{"formula": "V3Si (cubic)", "source": "experimental", "formation enthalpy [kJ/mol]": -154.9}
{"formula": "Cu8GeS6 (298 K)", "source": "experimental", "formation enthalpy [kJ/mol]": -429}
{"formula": "PBr5 (298 K)", "source": "experimental", "formation enthalpy [kJ/mol]": -280}
{"formula": "PbBr2 (orthorhombic)", "source": "experimental", "formation enthalpy [kJ/mol]": -278}
{"formula": "AuBr3", "source": "experimental", "formation enthalpy [kJ/mol]": -53}
{"formula": "MnSe", "source": "experimental", "formation enthalpy [kJ/mol]": -154.81}
{"formula": "Co3O4 (298 K)", "source": "experimental", "formation enthalpy [kJ/mol]": -905.6}
{"formula": "NaClO4 (orthorhombic, 298 K)", "source": "experimental", "formation enthalpy [kJ/mol]": -377.8}